Experimental results

[experimental] Ni2Si (film, average for polycrystalline thin film): linear thermal expansion coefficient = 16.5 10⁻⁶/K